Laboratory data

ZrO2 (cubic, Y2O3-stabilised, 4-20 wt% Y2O3) was studied experimentally, and its elastic constant C44 equals 60 GPa.

Ag (298 K) was studied experimentally, and its elastic constant C44 equals 46 GPa.

As measured, PbSe (cubic, 195.8 K) is found to have an elastic constant C44 of 16 GPa.

K (cubic, adiabatic, 298 K) was studied experimentally, and its elastic constant C44 equals 1.9 GPa.

As measured, Mg2SiO4 (β) is found to have an elastic constant C44 of 112 GPa.

GaN (298 K) was studied experimentally, and its elastic constant C44 equals 105 GPa.

AlN (wurtzite) was studied experimentally, and its elastic constant C44 equals 118 GPa.

NH4H2PO4 (tetragonal paraelectric, 293 K) was studied experimentally, and its elastic constant C44 equals 8.7 GPa.

Nb was studied experimentally, and its elastic constant C44 equals 28 GPa.

GaP was studied experimentally, and its elastic constant C44 equals 76 GPa.

As measured, CdS (hexagonal, adiabatic, 300 K) is found to have an elastic constant C44 of 15 GPa.

FeS2 (pyrite, 298 K) was studied experimentally, and its elastic constant C44 equals 105 GPa.

FeS2 (pyrite, 298 K) was studied experimentally, and its elastic constant C44 equals 106 GPa.

Zn4Si2O7(OH)2(H2O) (hemimorphite, 298 K) was studied experimentally, and its elastic constant C44 equals 16 GPa.

As measured, AlPO4 (berlinite) is found to have an elastic constant C44 of 43 GPa.

CdS (hexagonal, constant electric field) was studied experimentally, and its elastic constant C44 equals 15 GPa.